Experimental results

CuTm3.33Pb1.5Se7 (monoclinic) | lab-measured | monoclinic angle β 104 °
CsMo2P3O13 (α) | lab-measured | monoclinic angle β 102 °
H2SO4(H2O)2 | lab-measured | monoclinic angle β 102 °
LiAlSi4O10 (petalite) | lab-measured | monoclinic angle β 112 °
Tb3I(SiS4)2 | lab-measured | monoclinic angle β 99 °
K2NaZnB5O10 (monoclinic) | lab-measured | monoclinic angle β 99 °
Na2MgSiO4 | lab-measured | monoclinic angle β 90 °
Sn0.5Ti5Se8 (monoclinic, made by ion exchange) | lab-measured | monoclinic angle β 104 °
SnTa2O7 (thoreaulite, natural mineral, some Sn and Ta substitution) | lab-measured | monoclinic angle β 91 °
Sm2(OH)4SO4(H2O)2 (powder) | lab-measured | monoclinic angle β 90 °
K2((NpO2)3B10O16(OH)2(NO3)2) (monoclinic, 100 K) | lab-measured | monoclinic angle β 91 °
NaNdP4O12 (monoclinic) | lab-measured | monoclinic angle β 91 °